In the laboratory, Fe (torsion about the rod axis, along [100]) shows a shear modulus of 118 GPa. According to lab measurements, CaF2 (Fm-3m, fluorite) has a shear modulus of 42 GPa. According to lab measurements, WC (δ-WC, hexagonal) has a shear modulus of 274 GPa. According to lab measurements, Ag (fcc) has a shear modulus of 30 GPa. In the laboratory, Ag shows a shear modulus of 27 GPa. According to lab measurements, Al has a shear modulus of 24 GPa. According to lab measurements, Mg2SiO4 (polycrystal, wadsleyite (β), hydrous, 0.73 wt% H2O; third-order finite strain fit) has a shear modulus of 102 GPa. In the laboratory, Re (P63/mmc, hcp, 298 K) shows a shear modulus of 179 GPa.